Experimental results

## Fe0.5Al0.5 (powder, bcc, disordered, mechanically alloyed 48 h, 16 nm grains, 298 K)
Lab-measured results
unit cell: a = 2.91 Å

## K2Se (Fm-3m, C1)
Lab-measured results
unit cell: a = 7.67 Å

## CaB6O8(OH)4(H2O)3 (gowerite)
Lab-measured results
unit cell: a = 12.88 Å, c = 6.56 Å

## CaBe13 (Fm-3c, NaZn13 type)
Lab-measured results
unit cell: a = 10.31 Å

## Ba (bcc)
Lab-measured results
unit cell: a = 5.01 Å

## HfO2 (monoclinic)
Lab-measured results
unit cell: a = 5.11 Å, b = 5.14 Å, c = 5.28 Å

## Co3Th7 (P63mc, D10_2)
Lab-measured results
unit cell: a = 9.83 Å, c = 6.2 Å

## HgS (F-43m, zinc blende)
Lab-measured results
unit cell: a = 5.86 Å

## AgIO3 (orthorhombic)
Lab-measured results
unit cell: a = 7.24 Å, b = 5.77 Å, c = 15.13 Å

## PI3 (P63)
Lab-measured results
unit cell: a = 7.13 Å, c = 7.41 Å

## LuFe4Ge2 (P42/mnm, ZrFe4Si2 type)
Lab-measured results
unit cell: a = 7.2 Å, c = 3.85 Å

## Ca0.4La0.4TiO3
Lab-measured results
unit cell: a = 5.47 Å, b = 5.46 Å, c = 7.71 Å

## Al(NO3)3(H2O)9 (monoclinic)
Lab-measured results
unit cell: a = 13.9 Å

## Ba0.95Sr0.05TiO3 (ceramic, tetragonal perovskite)
Lab-measured results
unit cell: a = 3.99 Å, c = 4.03 Å

## InSb (300 K)
Lab-measured results
unit cell: a = 6.48 Å

## Y (Im-3m, β, bcc (W type), high-temperature phase)
Lab-measured results
unit cell: a = 4.07 Å

## EuSi2 (I41/amd, ThSi2 type, along a)
Lab-measured results
unit cell: a = 4.29 Å

## LiCoPO4 (powder, olivine, hydrothermal from CoSO4, carbon-coated, annealed 700 C)
Lab-measured results
unit cell: a = 10.23 Å, b = 5.93 Å, c = 4.71 Å

## YbFe2O4 (R-3m, (1,1)-type)
Lab-measured results
unit cell: a = 3.45 Å

## Y(OH)2Cl (2s orthorhombic Ln(OH)2Cl type)
Lab-measured results
unit cell: b = 3.6 Å

## FeAl4(SiO4)2O2(OH)2 (staurolite)
Lab-measured results
unit cell: a = 7.81 Å, b = 16.62 Å, c = 5.65 Å

## Ti0.93Ga0.07 (P63/mmc, cph (αTi))
Lab-measured results
unit cell: a = 2.93 Å, c = 4.67 Å

## Pr2SiO4Te (α, orthorhombic)
Lab-measured results
unit cell: a = 6.34 Å, b = 7.24 Å, c = 11.25 Å

## Nd(Co0.45Fe0.55)9Si2 (I41/amd, polycrystal, BaCd11-derived tetragonal, along a)
Lab-measured results
unit cell: a = 9.91 Å